Values from experiment

compound & method & static permittivity \\
\hline
EuWO4 (I41/a, scheelite type, at 450 kHz) & experiment & 7.3 \\
TiO2 (film, anatase, DC) & experiment & 31 \\